$E_g$(cadmium aluminum sulfide) = 4.2 eV.

The band gap in Li2BaGeS4 amounts to approximately 3.66 eV.